Values from experiment

## Ca2SiO4 (α'_L, stabilized with Sr)
Experimental results
unit cell: a = 20.871 Å, b = 9.496 Å, c = 5.6 Å

## CuO (tenorite)
Experimental results
unit cell: a = 4.683 Å, b = 3.421 Å, c = 5.129 Å

## Tb2O2SO4 (powder, orthorhombic)
Experimental results
unit cell: b = 4.04 Å

## Nb0.82Zr0.18 (polycrystal, bcc, precipitate in alloy annealed at 500 C, composition inferred)
Experimental results
unit cell: a = 3.34 Å

## LaNiMg2 (MgCuAl2 type)
Experimental results
unit cell: a = 4.221 Å

## TmVO4 (I41/amd, zircon)
Experimental results
unit cell: a = 7.071 Å, c = 6.263 Å

## Pb2Bi0.2Nb2O7.3 (pyrochlore superlattice)
Experimental results
unit cell: a = 7.467 Å, c = 66.14 Å

## Bi2Ca8(PO4)6O2 (P63/m, apatite)
Experimental results
unit cell: a = 9.461 Å, c = 6.95 Å

## CuAgPbBi4Se8 (luxembourgite)
Experimental results
unit cell: a = 13.002 Å, b = 4.154 Å, c = 15.312 Å

## Pb10(PO4)6Cl2 (P63/m, apatite)
Experimental results
unit cell: a = 9.977 Å

## NaCoF4 (orthorhombic, 298 K)
Experimental results
unit cell: a = 4.965 Å, b = 5.516 Å, c = 10.8 Å

## SiO2 (coesite)
Experimental results
unit cell: a = 7.14 Å, b = 12.37 Å, c = 7.14 Å

## S (α, orthorhombic A17, 293 K)
Experimental results
unit cell: a = 10.5 Å, b = 12.94 Å, c = 24.6 Å

## ZnS (F-43m, zincblende)
Experimental results
unit cell: a = 5.405 Å

## La0.667Sr0.333MnO3 (perovskite, pseudocubic cell)
Experimental results
unit cell: a = 3.87 Å

## CuScSi (P-62m, powder, Fe2P type)
Experimental results
unit cell: a = 6.426 Å, c = 3.922 Å

## Al3Fe (orthorhombic)
Experimental results
unit cell: c = 8.08 Å

## U (β (tetragonal), form stable at 640-760 C)
Experimental results
unit cell: a = 10.759 Å, c = 5.656 Å

## HoCo2B2 (I4/mmm, 298 K)
Experimental results
unit cell: a = 3.556 Å

## TlI (Pm-3m, B2, red high-temperature modification)
Experimental results
unit cell: a = 4.19 Å

## LiH (Fm-3m, rock-salt, deuteride, 6LiD isotopic composition, 413 K)
Experimental results
unit cell: a = 4.089 Å

## Fe3(PO4)2(H2O)8 (metavivianite)
Experimental results
unit cell: a = 7.81 Å, b = 9.08 Å, c = 4.65 Å

## Pb(Mg0.5W0.5)O3
Experimental results
unit cell: a = 4 Å

## AgI (β, hexagonal)
Experimental results
unit cell: a = 4.58 Å, c = 7.49 Å

## BaHg11 (Pm-3m, D2e)
Experimental results
unit cell: a = 9.6 Å

## Ru2CrGe (Heusler, 298 K)
Experimental results
unit cell: a = 5.971 Å

## KAl11O17 (P63/mmc)
Experimental results
unit cell: a = 5.598 Å, c = 22.71 Å

## MgAl2O4 (Fd-3m, spinel, 1933 K)
Experimental results
unit cell: a = 8.207 Å

## WB (Bf, form above 1850 C)
Experimental results
unit cell: a = 3.2 Å, b = 8.42 Å, c = 3.08 Å

## Bi2WO6 (orthorhombic Aurivillius)
Experimental results
unit cell: a = 5.437 Å, b = 16.43 Å, c = 5.458 Å

## Ca10(SiO4)3(SO4)3Cl1.6F0.4 (P63/m, powder, chlorellestadite)
Experimental results
unit cell: a = 9.624 Å, c = 6.877 Å

## HgGa2Te4 (F-43m, zincblende)
Experimental results
unit cell: a = 6.017 Å